Values from experiment

Q: What unit cell has been measured for ZrSi (orthorhombic)?
A: c = 5.302 Å.

Task: give the experimental result for Ca3Lu2Ge3O12 (Ia-3d, garnet).
Answer: unit cell a = 12.73 Å

Q: What unit cell has been measured for HfO2 (tetragonal, 2193 K)?
A: a = 5.14 Å, c = 5.288 Å.

Task: give the experimental result for CeInAu (P-62m, powder, Fe2P type).
Answer: unit cell a = 7.698 Å

Q: What unit cell has been measured for In5Sn8Sb13Se35?
A: a = 31.706 Å, b = 4.05 Å, c = 26.434 Å.

Q: What unit cell has been measured for NH4I (CsCl type)?
A: a = 4.37 Å.

Q: What unit cell has been measured for K0.5V2O5?
A: a = 3.678 Å, b = 11.612 Å, c = 18.633 Å.

Q: What unit cell has been measured for IrO2 (P42/mnm, C4 (rutile) type)?
A: a = 4.5 Å, c = 3.15 Å.

Task: give the experimental result for Sn (β, tI4, 298 K).
Answer: unit cell a = 5.832 Å, c = 3.182 Å

Task: give the experimental result for NbS (orthorhombic).
Answer: unit cell a = 3.34 Å, b = 5.86 Å, c = 6.37 Å

Task: give the experimental result for Th (Fm-3m, fcc, second of two samples).
Answer: unit cell a = 5.091 Å

Q: What unit cell has been measured for NaMn2(Si3BO9)(OH)2(H2O)2 (nolzeite, along a)?
A: a = 6.894 Å.